{"formula": "NaAlSi3O8 (low albite (triclinic))", "source": "experimental", "unit cell": "a = 8.135 Å, b = 12.788 Å, c = 7.154 Å"}
{"formula": "NH4MnF3 (Pm-3m, cubic perovskite, 298 K)", "source": "experimental", "unit cell": "a = 4.242 Å"}
{"formula": "Rb2KC60 (powder, fcc, nominal composition, sample 2)", "source": "experimental", "unit cell": "a = 14.364 Å"}
{"formula": "HgBa2Ca4Cu5O12 (P4/mmm, O12+delta)", "source": "experimental", "unit cell": "a = 3.851 Å, c = 22.136 Å"}
{"formula": "Rb2Fe5F17", "source": "experimental", "unit cell": "a = 14.887 Å, b = 25.814 Å, c = 7.56 Å"}
{"formula": "In (I4/mmm, A6)", "source": "experimental", "unit cell": "a = 3.252 Å, c = 4.951 Å"}
{"formula": "KAlSiO4 (kaliophilite, hexagonal, natural)", "source": "experimental", "unit cell": "a = 26.9 Å, c = 8.5 Å"}
{"formula": "AgAlS2 (I-42d, chalcopyrite)", "source": "experimental", "unit cell": "a = 5.69 Å"}
{"formula": "NaLiAl2(Al2Si2O10)(OH)2 (ephesite-2A, triclinic cell)", "source": "experimental", "unit cell": "a = 5.123 Å, b = 8.872 Å, c = 19.307 Å"}
{"formula": "Sr1.1La0.6Ba0.3FeMoO6 (Fm-3m, polycrystal, cubic double perovskite)", "source": "experimental", "unit cell": "a = 7.932 Å"}
{"formula": "LiH3(SeO3)2 (monoclinic)", "source": "experimental", "unit cell": "a = 6.26 Å, b = 7.89 Å, c = 5.43 Å"}
{"formula": "ZrN (Fm-3m, NaCl type (B1))", "source": "experimental", "unit cell": "a = 4.62 Å"}